Measured properties

Measurements on Yb4NiB13 (P4/mnc, 298 K) yield a unit cell of a = 7.163 Å.